formula, source, density [g/cm³]
"KAlSi3O8 (C2/m, orthoclase)", experimental, 2.6
"TiO2 (Pbca, brookite)", experimental, 4